Laboratory data

According to lab measurements, CsCl has a band gap of 8.3 eV.
In the laboratory, Gd2O3 shows a band gap of 5.9 eV.
In the laboratory, AlN (direct, 298 K) shows a band gap of 6.02 eV.
In the laboratory, InP (from conductivity slope or optical absorption edge, not stated which, 298 K) shows a band gap of 1.25 eV.